MnAl (P4/mmm, film, τ, L1_0, epitaxial film on GaAs(001)) by measurement -> saturation magnetisation 0.4541 T
Fe3O4 (magnetite) by measurement -> saturation magnetisation 0.608 T
Li0.42Zn0.27Ti0.11Mn0.1Fe2.1O4 (ceramic, spinel, saturation induction Bs, sintered 920 C with 0.3 wt% Bi2O3 + 0.2 wt% Li2CO3 aid, 4.83 g/cm3) by measurement -> saturation magnetisation 0.3442 T
Ni (Fm-3m, film, fcc, electrodeposited film over 10 nm thick on GaAs(001)) by measurement -> saturation magnetisation 0.608 T
MgFe2O4 (spinel, 298 K) by measurement -> saturation magnetisation 0.151 T
MnFe2O4 (298 K) by measurement -> saturation magnetisation 0.45 T
Mn2Ga (I4/mmm, film, D0_22, film on MgO) by measurement -> saturation magnetisation 0.591 T
EuFeO3 (orthoferrite, weak net moment) by measurement -> saturation magnetisation 0.0083 T